According to lab measurements, Ag (673 K) has a linear thermal expansion coefficient of 19 10⁻⁶/K.
In the laboratory, ZnS (FLIR grade, 473 K) shows a linear thermal expansion coefficient of 7.7 10⁻⁶/K.
In the laboratory, SiC (whisker) shows a linear thermal expansion coefficient of 5 10⁻⁶/K.
In the laboratory, MgAl2O4 (Fd-3m, spinel, nominal average) shows a linear thermal expansion coefficient of 9 10⁻⁶/K.
According to lab measurements, TiSi2 (473 to 1473 K) has a linear thermal expansion coefficient of 12 10⁻⁶/K.
According to lab measurements, Th (α, 298 to 773 K) has a linear thermal expansion coefficient of 12 10⁻⁶/K.
In the laboratory, VN (approximate value, 294 to 1366 K) shows a linear thermal expansion coefficient of 8.1 10⁻⁶/K.
In the laboratory, Al (573 K) shows a linear thermal expansion coefficient of 26 10⁻⁶/K.